The valence and conduction bands of AgAlSe2 are separated by about 2.55 eV. CeAl2 is a metallic conductor, and has no band gap.